Laboratory data

In the laboratory, Ho shows a resistivity of 80 μΩ cm.